Experimental results

compound	monoclinic angle β (measured) [°]
S4N4	92.08
(NH4)6Zr2(OH)2(CO3)6(H2O)3	114
Na3VF6 (powder, cryolite)	90.47
Na3InSb2 (monoclinic)	92.6